The energy gap of Mo3Tc is 0 eV, as it is metallic.

The energy gap of LiMo6S8 is 0 eV, as it is metallic.

TbMo6Se8 has an energy gap of 0 eV. It is a metal.

NbMo6S8 has an energy gap of 0 eV. It is a metal.